Experimental results

formula, source, unit cell
"SiO2 (quartz (low, below 573 C))", lab-measured, "a = 4.91 Å, c = 5.4 Å"
"RbFeF4 (α, orthorhombic, 298 K)", lab-measured, a = 7.67 Å
NH4Fe(CrO4)2 (α), lab-measured, "a = 8.19 Å, b = 15.14 Å, c = 5.52 Å"
"Al3Er (Pm-3m, ordered Cu3Au type)", lab-measured, a = 4.21 Å
"SiO2 (P3221, powder, quartz, 298 K)", lab-measured, "a = 4.91 Å, c = 5.41 Å"
"Na3AlH6 (Fm-3m, β, high-temperature phase)", lab-measured, a = 7.75 Å
Ba3Mn6Se(GeSe4)4(H2O)19 (triclinic), lab-measured, "a = 12.18 Å, b = 15.09 Å, c = 15.87 Å"
AlH(SeO3)2(H2O)2, lab-measured, "a = 7.39 Å, b = 6.49 Å, c = 7.4 Å"
Yb2S2O, lab-measured, "a = 8.12 Å, b = 6.76 Å, c = 6.74 Å"
Sc4C3 (cubic), lab-measured, a = 7.21 Å
ZnTe (300 K), lab-measured, a = 6.1 Å
"Gd2O2SO4 (powder, orthorhombic)", lab-measured, c = 13 Å
PbSO3 (scotlandite), lab-measured, "a = 4.5 Å, b = 5.33 Å, c = 6.41 Å"
La2(OH)4SO4(H2O)2 (powder), lab-measured, "a = 16.88 Å, b = 3.94 Å, c = 6.44 Å"
"K2PbCu4O2(SO4)4 (eleomelanite, monoclinic)", lab-measured, "a = 9.4 Å, b = 4.89 Å, c = 18.23 Å"
LiB(OH)4, lab-measured, "a = 9.16 Å, b = 7.95 Å, c = 8.54 Å"
SiO2 (β-quartz (high)), lab-measured, "a = 5.01 Å, c = 5.47 Å"
"GdFe10.8Ti1.2 (I4/mmm, ThMn12 type)", lab-measured, "a = 8.52 Å, c = 4.78 Å"
"TaN (P6/mmm, hexagonal)", lab-measured, "a = 5.19 Å, c = 2.91 Å"
K2U4O11Cl4(H2O)7, lab-measured, "a = 12.15 Å, b = 12.33 Å, c = 8.03 Å"
"Ti2Ni (Fd-3m, E9_3)", lab-measured, a = 11.29 Å
Cu4FeGe2S7 (monoclinic), lab-measured, "a = 11.74 Å, b = 5.36 Å, c = 8.34 Å"
"HfN (Fm-3m, rock salt)", lab-measured, a = 4.52 Å
"UO2F2 (R-3m, UO2F2 type)", lab-measured, c = 15.69 Å
"AgBiO3 (R-3, powder, ilmenite-type, 296 K)", lab-measured, "a = 5.64 Å, c = 16.12 Å"
Co2Ge3Te3 (cubic), lab-measured, a = 8.72 Å
Li4ZrO4 (monoclinic), lab-measured, "a = 10.45 Å, b = 5.99 Å, c = 10.21 Å"
CsAlSiO4 (Icmm type), lab-measured, b = 5.43 Å
"Ni3Fe (Fm-3m, awaruite)", lab-measured, a = 3.56 Å
"Sr8.9Pb1.1(PO4)6F2 (P63/m, apatite)", lab-measured, "a = 9.77 Å, c = 7.3 Å"
(NH4)2Zn(SO4)2(H2O)6, lab-measured, "a = 9.24 Å, b = 12.52 Å, c = 6.25 Å"
CuPb4(SO4)O2(OH)4(H2O) (elyite), lab-measured, c = 14.66 Å